Measured properties

| composition | Néel temperature [K], measured |
|---|---|
| RbFeCl3(H2O)2 (three-dimensional ordering of chain compound) | 12 |
| SmPdSb (hexagonal) | 18 |
| Tb (ferromagnetic below 221 K) | 229 |
| TlFeI3 (Pnma, orthorhombic) | 22 |
| FeWO4 | 76 |
| DyAlO3 (perovskite, approximate value) | 3.5 |
| DyBa2Cu3O6.1 (powder, Dy sublattice ordering, approximate) | 0.9 |
| NdPtSi (I41md, LaPtSi type) | 15 |
| BiFeO3 (rhombohedrally distorted perovskite) | 640 |
| TbNi2B2C | 15 |
| CsNiBr3 (upper of two successive magnetic transitions (TN1)) | 14 |
| HoCu2Si2 (second antiferromagnetic transition at 4.7 K) | 5.8 |
| Mn3Ge | 390 |
| KNiF3 (perovskite) | 254 |
| Tb (orders ferromagnetically below 219.5 K) | 230 |
| Mn3O(SeO3)3 (C2/m, powder, upper of two antiferromagnetic transitions) | 45 |